Experimental results

## KCl (cubic)
Experimental results
heat of fusion: 26 kJ/mol

## Sn
Experimental results
heat of fusion: 7.2 kJ/mol

## NH4HSO4
Experimental results
heat of fusion: 14 kJ/mol

## CsF
Experimental results
heat of fusion: 22 kJ/mol

## Pu (ε)
Experimental results
heat of fusion: 2.8 kJ/mol

## GeBi2Te4
Experimental results
heat of fusion: 139 kJ/mol

## HgCl2
Experimental results
heat of fusion: 19 kJ/mol

## SbCl5
Experimental results
heat of fusion: 10 kJ/mol

## CoAl
Experimental results
heat of fusion: 63 kJ/mol

## Tl2S
Experimental results
heat of fusion: 13 kJ/mol

## RbOH
Experimental results
heat of fusion: 8 kJ/mol

## Np
Experimental results
heat of fusion: 3.2 kJ/mol

## NaIO3
Experimental results
heat of fusion: 24 kJ/mol

## Fe (Im-3m, bcc)
Experimental results
heat of fusion: 14 kJ/mol

## H2SO4(H2O)
Experimental results
heat of fusion: 19 kJ/mol

## Fe
Experimental results
heat of fusion: 15 kJ/mol